formula & method & diffusion prefactor D0 [cm²/s] \\
\hline
ZrO2 (monoclinic, spheres, 700 Torr oxygen, for O) & experiment & 0.0234 \\
LiNaSO4 (bcc high-temperature, cation self-diffusion, Na and Li not separated, Na dominates scattering, for Na) & experiment & 0.0012 \\
AgBr (Cd2+ impurity, saturation value at 2-4 mol% Cd, approximate fit, for Cd, 473 to 673 K) & experiment & 0.21 \\
Al2O3 (for Pr, 1623 to 1813 K) & experiment & 1.18e+08 \\
SrTiO3 (O2 pressure 50-300 Torr, for O, 1040 to 1550 K) & experiment & 3.1e-05 \\
Ti (Im-3m, β, for Mo, 1173 to 1523 K) & experiment & 0.008 \\
Li (polycrystal, second term of two-exponential fit, for Li, 227 to 451 K) & experiment & 98 \\
TlCl (for Tl, 563 to 663 K) & experiment & 0.62 \\
Fe (austenite (γ, fcc), for Nb) & experiment & 0.75 \\
CaAl2Si7O18(H2O)6 (heulandite, self-diffusion of zeolitic water, for H2O) & experiment & 0.76 \\
Mg2SiO4 (MgO buffered, all directions together, for Si, 1523 to 1793 K) & experiment & 2.67e-08 \\
KCl (vacancy pair component, for K, 889 to 1020 K) & experiment & 5480 \\
Nb0.357Ti0.643 (polycrystal, for Ti, 1223 to 1784 K) & experiment & 0.251 \\
GaAs (film, Si delta-doped layer on (001), donor Si, for Si) & experiment & 0.0004 \\
U (polycrystal, β, for U, 963 to 1023 K) & experiment & 0.0028 \\
SiO2 (quartz, cosmogenic 3He, for He, 423 to 923 K) & experiment & 1.585 \\